Experiment gives Co2SnO4 (cubic, 291 K) a density of 6.3 g/cm³.

Experiment gives Mg3Mn3B2O10 (orthopinakiolite, natural mineral) a density of 4.03 g/cm³.

Experiment gives Ca3Si2O7 (kilchoanite, orthorhombic, natural mineral) a density of 2.99 g/cm³.

Experiments find that Er2(SO4)3 (Pbcn, orthorhombic, directly measured, not X-ray density) has a density of 3.64 g/cm³.

Experiment gives N2H6(ClO4)2 (solid) a density of 2.2 g/cm³.

Experiment gives Be2C (ceramic, true specific gravity) a density of 2.44 g/cm³.

Experiments find that Tl2O3 (Ia-3, cubic) has a density of 10.19 g/cm³.

Experiments find that K2Hg3Ge2Se8 (orthorhombic, from X-ray cell) has a density of 5.659 g/cm³.

Experiment gives Fe2Ti3O9 (hexagonal Fe2O3·3TiO2 mineral) a density of 4.25 g/cm³.

Experiment gives CaCO3 (Pnma, aragonite, specific gravity) a density of 2.95 g/cm³.

Experiments find that SiO2 (amorphous, vitreous, after neutron irradiation, 1e20 neutrons per cm2) has a density of 2.26 g/cm³.

Experiment gives K4Th(SO4)4(H2O)2 (P-1) a density of 3.27 g/cm³.

Experiments find that Ni2SiO4 (olivine) has a density of 4.917 g/cm³.

Experiments find that BI3 (298 K) has a density of 3.96 g/cm³.

Experiments find that Na2CrO4 (Cmcm, orthorhombic, 298 K) has a density of 2.723 g/cm³.

Experiment gives Sn (printed as specific gravity) a density of 7.23 g/cm³.

Experiments find that NaClO3 (cubic) has a density of 2.488 g/cm³.

Experiments find that Ti (α cph) has a density of 4.5 g/cm³.

Experiments find that Pb2(SO4)O (C2/m, lanarkite, measured specific gravity) has a density of 6.92 g/cm³.

Experiments find that Hg (solid) has a density of 14.26 g/cm³.

Experiments find that CsTh2(PO4)3 (Cc, monoclinic) has a density of 6.014 g/cm³.

Experiment gives KCl0.613Br0.387 (cubic, 298 K) a density of 2.3 g/cm³.

Experiments find that BaHgSnS4 (orthorhombic, experimental density) has a density of 4.96 g/cm³.

Experiment gives Si3N4 (P63/m, β, theoretical density from lattice constants) a density of 3.194 g/cm³.